formula, source, band gap [eV]
NaNbO3, experimental, 3.26
"GaN (P63mc, wurtzite, direct, approximate)", experimental, 3.5
CdI2 (bulk), experimental, 3.1
"PbSb2S4 (zinkenite, F5_6 orthorhombic, photoconductivity spectra, 77 K)", experimental, 1.38
Al2O3, experimental, 8.7
"BiI3 (indirect, absorption and emission spectra, 1.6 to 77 K)", experimental, 2.01
BiTeBr (rhombohedral), experimental, 0.62
"ZnSe (wurtzite, direct, 300 K)", experimental, 2.83